Q: What formation enthalpy has been measured for Gd2O3?
A: -1820 kJ/mol.